Laboratory data

## GdBC (YBC type)
Measured results
unit cell: a = 3.456 Å, b = 13.796 Å, c = 3.697 Å

## FeTaB (P-62m, ZrNiAl type)
Measured results
unit cell: a = 5.984 Å, c = 3.195 Å

## PdTe2 (P-3m1, CdI2 type (C6))
Measured results
unit cell: a = 4.03 Å, c = 5.12 Å

## YBa2Cu3O7 (film, c-axis film on LaAlO3(100), approximate value)
Measured results
unit cell: c = 11.68 Å

## Mg3.5H2(PO4)3 (triclinic)
Measured results
unit cell: a = 6.438 Å, b = 7.856 Å, c = 9.438 Å

## Fe2O3 (R-3c, hematite (alpha, corundum structure))
Measured results
unit cell: a = 5.036 Å, c = 13.749 Å

## RuO2 (tetragonal, 298 K)
Measured results
unit cell: a = 4.491 Å, c = 3.106 Å

## Cr6O15
Measured results
unit cell: a = 8.47 Å, b = 12.9 Å, c = 10.08 Å

## SrPb3 (L1_0)
Measured results
unit cell: a = 4.965 Å, c = 5.024 Å

## ZnFe2O4 (Fd-3m, spinel, synthetic)
Measured results
unit cell: a = 8.42 Å

## CdAl2Te4 (I-4)
Measured results
unit cell: a = 6.01 Å, c = 12.2 Å

## Bi2MoO6 (γ, koechlinite)
Measured results
unit cell: a = 5.502 Å

## Na2CuFe(CN)6 (perovskite)
Measured results
unit cell: a = 10 Å

## Pr (P63/mmc, hcp, 293 K)
Measured results
unit cell: a = 3.66 Å

## LiCrTiO4 (spinel)
Measured results
unit cell: a = 8.32 Å

## Ba5IrCo4O14.5 (P-3m1, 5H)
Measured results
unit cell: a = 5.718 Å, c = 11.986 Å

## Pb3O4 (P42/mbc, minium)
Measured results
unit cell: a = 8.815 Å, c = 6.566 Å

## K2O (Fm-3m, fluorite)
Measured results
unit cell: a = 6.44 Å

## CsNi0.75Cd0.25F3 (P63/mmc, 10L hexagonal perovskite, high-temperature form)
Measured results
unit cell: a = 6.238 Å, c = 25.362 Å

## Fe(NH3)6I2 (Fm-3m, K2PtCl6 type)
Measured results
unit cell: a = 10.97 Å

## Cs2GaSb2 (orthorhombic)
Measured results
unit cell: a = 18.06 Å, b = 11.167 Å, c = 8.358 Å

## La1.85Sr0.15CuO4 (tetragonal)
Measured results
unit cell: c = 13.2 Å

## LaMgAl11O19 (P63/mmc, hexagonal)
Measured results
unit cell: a = 5.58 Å, c = 22.02 Å

## La3Mo4.33Al0.67O14 (La3Mo4SiO14 type)
Measured results
unit cell: a = 17.75 Å, b = 5.66 Å, c = 11.07 Å

## In0.33Sm3GeS7 (hexagonal)
Measured results
unit cell: a = 10.029 Å, c = 5.77 Å

## I (orthorhombic, 298 K)
Measured results
unit cell: a = 9.8 Å, b = 4.8 Å, c = 7.27 Å

## B (P42/nnm, tetragonal, 50 atoms per cell, 298 K)
Measured results
unit cell: a = 8.8 Å, c = 5.05 Å

## Cs2RhF6 (hexagonal, high-temperature form)
Measured results
unit cell: a = 6.29 Å, c = 10.13 Å

## FeB4U (YCrB4 type)
Measured results
unit cell: a = 5.786 Å, b = 11.41 Å, c = 3.451 Å

## Dy3Co11B4 (P6/mmm, Ce3Co11B4 type, 298 K)
Measured results
unit cell: c = 9.836 Å

## YBa2(Cu0.98Co0.02)3O6 (polycrystal, tetragonal 123, nitrogen-annealed, nominal oxygen content 6)
Measured results
unit cell: a = 3.866 Å, c = 11.793 Å

## FeSO4F
Measured results
unit cell: b = 7.075 Å, c = 7.312 Å